In the laboratory, SiC (6H, drift, 300 K) shows a hole mobility of 40 cm²/(V s).

According to lab measurements, Si (intrinsic, 300 K) has a hole mobility of 475 cm²/(V s).

In the laboratory, RhSb3 (Im-3, 1e+19 carriers per cm³, skutterudite, p-type, 298 K) shows a hole mobility of 1000 cm²/(V s).

In the laboratory, CdTe (300 K) shows a hole mobility of 80 cm²/(V s).

In the laboratory, PbSe (3e+19 carriers per cm³, p-type, doped with 0.2 at% Na and 1.03 at% Cl, Hall, 300 K) shows a hole mobility of 292 cm²/(V s).

In the laboratory, Si (Fd-3m, diamond, 77 K) shows a hole mobility of 6000 cm²/(V s).

According to lab measurements, InP (near-intrinsic impurity level, 300 K) has a hole mobility of 150 cm²/(V s).

According to lab measurements, Si (cubic, 300 K) has a hole mobility of 400 cm²/(V s).

According to lab measurements, Si (purest material, drift, 300 K) has a hole mobility of 470 cm²/(V s).

According to lab measurements, CdSe (undoped, 300 K) has a hole mobility of 7.3 cm²/(V s).

According to lab measurements, GaAs (F-43m, zincblende, high-purity, 300 K) has a hole mobility of 400 cm²/(V s).

According to lab measurements, HgBr0.25I1.75 (orthorhombic) has a hole mobility of 0.1 cm²/(V s).